Measured properties

In the laboratory, Ca4Mn6(AsO4)4(OH)8(H2O)18 (wallkilldellite, hexagonal, calculated from X-ray cell) shows a density of 2.9 g/cm³.